Laboratory data

## Mg2P2O7 (P21/c, monoclinic)
Lab-measured results
density: 3.1 g/cm³

## Ni0.546Fe0.154Rh0.3 (Fm-3m, polycrystal, fcc)
Lab-measured results
density: 9.8 g/cm³

## CaCO3 (aragonite)
Lab-measured results
density: 2.9 g/cm³

## Au (approximate average value, 277 K)
Lab-measured results
density: 19 g/cm³

## (NH4)2SiF6 (cryptohalite)
Lab-measured results
density: 2 g/cm³

## Ba(Sc0.5U0.5)O3 (perovskite-type)
Lab-measured results
density: 7.1 g/cm³

## Sb (silvery white metallic)
Lab-measured results
density: 6.7 g/cm³

## LaF3 (laser host, lightly Yb-doped)
Lab-measured results
density: 5.9 g/cm³

## Zn0.73Mg0.16Mn0.08Fe0.99(SO4)2.04(OH)0.82(H2O)7 (P21/c, zincobotryogen, natural crystal, microprobe composition)
Lab-measured results
density: 2.3 g/cm³

## MoB (tetragonal)
Lab-measured results
density: 8.7 g/cm³

## SiO2 (amorphous, vitreous silica, SRM 739, 293 K)
Lab-measured results
density: 2.2 g/cm³

## EuB6 (cubic)
Lab-measured results
density: 5 g/cm³

## Cu (polycrystal, oxygen-free C10100 grade)
Lab-measured results
density: 8.9 g/cm³

## VO2
Lab-measured results
density: 4.7 g/cm³

## CaAl2Si7O18(H2O)7 (stilbite, approximate, natural mineral)
Lab-measured results
density: 2.1 g/cm³

## Sb (300 K)
Lab-measured results
density: 6.7 g/cm³

## SiO2 (P3221, α-quartz, calculated from cell)
Lab-measured results
density: 2.6 g/cm³

## Ca5(PO4)3OH (P63/m, hydroxylapatite, X-ray density, 298 K)
Lab-measured results
density: 3.2 g/cm³

## BP (F-43m, sphalerite, low-temperature form)
Lab-measured results
density: 2.9 g/cm³

## H2TeO3 (288 to 298 K)
Lab-measured results
density: 3 g/cm³

## Nd9.5Sn1.8S16 (cubic, from X-ray cell)
Lab-measured results
density: 5.5 g/cm³

## Ag (1173 K)
Lab-measured results
density: 10 g/cm³

## Ag2O (Pn-3m, cuprite type, from cell volume)
Lab-measured results
density: 7.3 g/cm³

## Al3(PO4)2(OH)3(H2O)9 (kingite)
Lab-measured results
density: 2.3 g/cm³